Sm(BrO3)3(H2O)9 (at 589 nm, hexagonal, along c) was studied experimentally, and its refractive index equals 1.6. NH4Cl (solid, visible light, dry salt) was studied experimentally, and its refractive index equals 1.6. As measured, H2O (at 656.3 nm, ice, along c, 273 K) is found to have a refractive index of 1.3. Ge (at 653 nm) was studied experimentally, and its refractive index equals 5.3.